Experiment gives PtAs2 (ceramic, thermal gap, approximate, resistivity vs temperature) a band gap of 0.5 eV.